Reported measurements

[experimental] U (Im-3m, γ (bcc), high-temperature phase, stable above 774 C): density = 18.06 g/cm³
[experimental] CaFeSbAs2O7 (I41/a, stenhuggarite, measured specific gravity): density = 4.63 g/cm³
[experimental] Cu0.66P8Ti11.34 (Pbam, orthorhombic, X-ray density): density = 4.6 g/cm³
[experimental] GdMn2O5 (Pbam): density = 6.46 g/cm³
[experimental] ScN: density = 4.298 g/cm³
[experimental] Tl4SnSe3 (tetragonal, experimental density): density = 8.25 g/cm³
[experimental] PbSnS2 (teallite): density = 6.4 g/cm³
[experimental] CaLi0.5Re0.5O3 (perovskite, X-ray density): density = 5.108 g/cm³
[experimental] C (hexagonal): density = 2.3 g/cm³
[experimental] Ag0.735InGeSe4 (tetragonal, calculated from X-ray cell): density = 5.394 g/cm³
[experimental] Mg (specific gravity at 60/60 F): density = 1.74 g/cm³
[experimental] CuS (P63/mmc, covellite, calculated from unit cell): density = 4.602 g/cm³
[experimental] Pb4Ag4Sb12S24 (andorite, 298 K): density = 5.35 g/cm³
[experimental] ZnF2: density = 4.9 g/cm³
[experimental] TiOCl2 (cubic): density = 2.44 g/cm³
[experimental] MnUF6(H2O)3 (C2/c, monoclinic): density = 4.41 g/cm³